Experimental results

- Mg2SiO4 (β, Hashin-Shtrikman average of single-crystal moduli, 298 K): bulk modulus (experimental) 177 GPa